Experimental results

- (NH4)2.77Rb0.23Ga2(PO4)3 (monoclinic, calculated from X-ray cell): density (measured) 2.8 g/cm³
- Cr (specific gravity relative to water): density (measured) 7.1 g/cm³